Reported measurements

S (at 589.29 nm, orthorhombic, middle principal value) was studied experimentally, and its refractive index equals 2.043.
As measured, ZnSO4(H2O)7 (at 589 nm, least principal value) is found to have a refractive index of 1.4568.
As measured, LiNbO3 (trigonal 3m, in the basal plane) is found to have a refractive index of 2.272.
KH2PO4 (at 623.4 nm, in the basal plane, 298 K) was studied experimentally, and its refractive index equals 1.5079.
Si (at 514.5 nm) was studied experimentally, and its refractive index equals 4.2.
Sn (at 589.3 nm) was studied experimentally, and its refractive index equals 1.5.
As measured, NaNO2 (at 588.9 nm, along b) is found to have a refractive index of 1.412.
As measured, NaAlSi3O8 (P-1, at 589 nm, albite, low temperature modification, natural mineral, 0-10 mol% anorthite, least principal value) is found to have a refractive index of 1.5286.
As measured, HFe(SO4)2(H2O)4 (at 589 nm, rhomboclase, natural crystal, middle principal value) is found to have a refractive index of 1.553.
LiB3O5 (middle principal value) was studied experimentally, and its refractive index equals 1.59.
AlSb (F-43m, zincblende, 300 K) was studied experimentally, and its refractive index equals 3.4.
Ca2Mg5Si8O22(OH)2 (at 589 nm, tremolite, natural gem material, Lelatema, Tanzania, greatest principal value) was studied experimentally, and its refractive index equals 1.631.